Experimental results

Measurements on Cd (hexagonal) yield a shear modulus of 24 GPa.
Measurements on CoO (polycrystal, cubic, 293 K) yield a shear modulus of 70 GPa.
Measurements on Mg (291 K) yield a shear modulus of 18.6 GPa.
By experiment, one obtains for Mo a shear modulus of 131 GPa.
By experiment, one obtains for B4C a shear modulus of 201 GPa.
By experiment, one obtains for SiC (hexagonal (α), 293 K) a shear modulus of 168.3 GPa.
Measurements on Al70Pd20Mn10 (icosahedral quasicrystal, 298 K) yield a shear modulus of 72 GPa.
Measurements on KTaO3 yield a shear modulus of 124 GPa.
Measurements on ZrC (polycrystal, 298 K) yield a shear modulus of 166 GPa.
By experiment, one obtains for BaO (Fm-3m, rock salt, adiabatic, Hill average of single-crystal constants, 296 K) a shear modulus of 36.79 GPa.
By experiment, one obtains for AgGaS2 a shear modulus of 19 GPa.
By experiment, one obtains for K0.25Rb0.75Cl (Fm-3m, rock salt, Hill average from single-crystal stiffnesses, 300 K) a shear modulus of 7.92 GPa.
By experiment, one obtains for Fe (along [100]) a shear modulus of 115.64 GPa.
Measurements on AlAs (single-crystal shear modulus equal to (C11-C12)/2, not polycrystal average, 300 K) yield a shear modulus of 31.1 GPa.
Measurements on Fe0.92O (wustite, Voigt-Reuss-Hill average, 298 K) yield a shear modulus of 46.1 GPa.
Measurements on Pb (Fm-3m, fcc) yield a shear modulus of 5 GPa.